Laboratory data

Fe (Im-3m, powder, bcc, K1, typical recording particles) was studied experimentally, and its magnetic anisotropy constant equals 0.044 MJ/m³. Er3Fe5O12 (100 K) was studied experimentally, and its magnetic anisotropy constant equals -0.0022 MJ/m³. As measured, Co3Pt (film, perpendicular Ku, ordered phase, approximate maximum near 25% Pt, 298 K) is found to have a magnetic anisotropy constant of 2 MJ/m³. Co0.1Ni0.9 (K1; composition in %, 293 K) was studied experimentally, and its magnetic anisotropy constant equals 0.0016 MJ/m³. Fe (bcc, 298 K) was studied experimentally, and its magnetic anisotropy constant equals 0.0481 MJ/m³. FePt (P4/mmm, film, L1_0, Fe/Fe30.5Pt69.5 multilayer annealed at 700 C, ordering incomplete) was studied experimentally, and its magnetic anisotropy constant equals 2.5 MJ/m³. SmCo4B (K1, 4.2 K) was studied experimentally, and its magnetic anisotropy constant equals 24.3 MJ/m³. Mn0.90Co0.10Fe2O4 (Fd-3m, spinel, K1, 290 K) was studied experimentally, and its magnetic anisotropy constant equals 0.00373 MJ/m³. Ni (293 K) was studied experimentally, and its magnetic anisotropy constant equals -0.0051 MJ/m³. As measured, MnBi (298 K) is found to have a magnetic anisotropy constant of 1.16 MJ/m³. As measured, Fe2.82Ti0.18O4 (290 K) is found to have a magnetic anisotropy constant of -0.0192 MJ/m³. As measured, FeNi (P4/mmm, film, L1_0) is found to have a magnetic anisotropy constant of 0.7 MJ/m³. Fe0.3Ni0.7 (K1; composition in %, 473 K) was studied experimentally, and its magnetic anisotropy constant equals 0.0002 MJ/m³. MnBi (K1, 298 K) was studied experimentally, and its magnetic anisotropy constant equals 0.89 MJ/m³. As measured, Li0.55Fe2.45O4 (disordered, 298 K) is found to have a magnetic anisotropy constant of -0.009 MJ/m³. As measured, LaCo4B (K1, 6 K) is found to have a magnetic anisotropy constant of 0.65 MJ/m³.